Experimental results

- Fe4N (γ'): unit cell (experimental) a = 3.79 Å
- HfTe5: unit cell (experimental) a = 3.964 Å, b = 14.443 Å, c = 13.684 Å
- Pb3Bi2S6 (xilingolite): unit cell (experimental) a = 13.65 Å, b = 4.078 Å, c = 20.68 Å
- Gd3Ni7B2 (P63/mmc, 298 K): unit cell (experimental) a = 5.115 Å
- Tm (α, 298 K): unit cell (experimental) a = 3.538 Å, c = 5.554 Å
- Fe2O3 (R-3c, powder, hematite, natural mineral in iron ore): unit cell (experimental) a = 5.03 Å, c = 13.76 Å
- Bi2.25Ca0.5Na0.25Nb2O9 (Aurivillius m=2, 298 K): unit cell (experimental) a = 5.484 Å, b = 5.455 Å, c = 24.919 Å
- Ag1.1Hg0.9 (P63/mmc, schachnerite): unit cell (experimental) a = 2.978 Å, c = 4.842 Å